composition, source, elastic constant C66 [GPa]
"GdAlO3 (orthorhombic perovskite, orthorhombic axes, Pbnm setting)", measured, 101
"BaSO4 (barite, 308 K)", measured, 27.04
"Dy (hexagonal, 4.2 K)", measured, 26.4
"Mg1.8Fe0.2SiO4 (olivine, 700 K)", measured, 71.73
"ZnO (P63mc, wurtzite)", measured, 40
KNbO3 (orthorhombic), measured, 95.5
MnF2 (200 K), measured, 74.42
Mg2SiO4 (forsterite), measured, 81
Cu (fcc), measured, 75.2
PbMoO4 (293 K), measured, 35.4
RbTiOPO4 (orthorhombic), measured, 57
"C (P63/mmc, graphite)", measured, 440
"NiZr2 (I4/mcm, CuAl2 (C16) type)", measured, 6
"SiO2 (α-quartz, 298 K)", measured, 40.5
"Ti (hexagonal, 298 K)", measured, 35.2
"CdS (hexagonal, class 6mm)", measured, 16.2
"CoSO4(H2O)7 (monoclinic, 298 K)", measured, 10.1
SiC (hexagonal), measured, 200
Mg2SiO4 (β), measured, 98
"ZnS (hexagonal, constant electric field, 298 K)", measured, 32.5
"CaFeSi2O6 (hedenbergite, 298 K)", measured, 60
"SiO2 (β-quartz, 873 K)", measured, 49.97
CaSO4(H2O)2 (gypsum), measured, 10.8
BaSO4 (baryte), measured, 27.8